S (β (monoclinic), phase stable above 95.5 C) | lab-measured | unit cell a = 11.02 Å, b = 10.96 Å, c = 10.9 Å
Na2Te (cubic) | lab-measured | unit cell a = 7.33 Å
Zr0.8318Yb0.1682O1.9159 (Fm-3m, fluorite) | lab-measured | unit cell a = 5.13 Å
FeO(OH) (lepidocrocite (γ), Bbmm setting) | lab-measured | unit cell a = 12.4 Å, b = 3.87 Å, c = 3.06 Å
UO3 (η, orthorhombic, prepared at 30 kbar) | lab-measured | unit cell a = 7.51 Å, b = 5.47 Å, c = 5.22 Å
Ni2MnGa (modulated tetragonal martensite, martensite, below 200 K transformation) | lab-measured | unit cell a = 5.92 Å, c = 5.56 Å
LiNiVO4 (spinel) | lab-measured | unit cell a = 8.21 Å
Al4.05Fe0.43Si1.52O9.76 (mullite, 10.3 wt% Fe2O3) | lab-measured | unit cell a = 7.57 Å, b = 7.73 Å, c = 2.9 Å
La (α, close-packed hexagonal) | lab-measured | unit cell a = 3.77 Å
Ni2Zn3Si (Fd-3m, eta (unfilled Ti2Ni type)) | lab-measured | unit cell a = 10.72 Å
Ti (P63/mmc, α, hcp (A3)) | lab-measured | unit cell a = 2.93 Å, c = 4.68 Å
La0.7Ca0.3MnO3 (perovskite, pseudo-cubic cell) | lab-measured | unit cell a = 3.87 Å
Na11Sn2PS12 (tetragonal, 100 K) | lab-measured | unit cell a = 13.6 Å, c = 27.19 Å
NH4H2PO4 (I-42d, tetragonal) | lab-measured | unit cell c = 7.53 Å
W2N (cubic) | lab-measured | unit cell a = 4.12 Å
NaFeO2 (R-3m, CsCl2I type) | lab-measured | unit cell a = 3.02 Å